Laboratory data

Q: What saturation magnetisation has been measured for Y2.55Bi0.45Fe4.51Al0.49O12 (film)?
A: 0.141 T.